formula & method & electronic permittivity \\
\hline
AgF & experiment & 3 \\
BeO (P63mc, wurtzite, in the basal plane) & experiment & 2.95 \\
Te (wavelength 7-20 um, in the basal plane) & experiment & 23 \\
AgInTe2 (E perpendicular to [111], 300 K) & experiment & 6.48 \\
C (diamond, square of refractive index) & experiment & 5.66 \\
SiC (3C) & experiment & 6.52 \\
AgF (low temperature) & experiment & 2.99 \\
Na0.99Ca0.01Al1.01Si2.99O8 (plagioclase, optical frequencies, natural mineral) & experiment & 2.33 \\
NaI (square of refractive index, labelled sodium D line) & experiment & 2.91 \\
GaN & experiment & 5.8 \\
UO2 (298 K) & experiment & 5.3 \\
NaCl (from n squared) & experiment & 2.4 \\
NaF & experiment & 1.7 \\
AgBr (optical dielectric constant) & experiment & 4.65 \\
CaF2 (extrapolated from visible refractive index) & experiment & 2.036 \\
CuCl & experiment & 3.7 \\
CuI & experiment & 4.84 \\
FeS2 (298 K) & experiment & 19.8 \\
GaSb (F-43m, zincblende, 4 K) & experiment & 14.4 \\
CdTe (300 K) & experiment & 6.7 \\
CdSe & experiment & 6.4 \\
KCl (Fm-3m, NaCl structure, square of refractive index) & experiment & 2.13 \\
In2Se3 & experiment & 9.53 \\
CdSe (from reflectivity near 600 cm-1) & experiment & 5.8 \\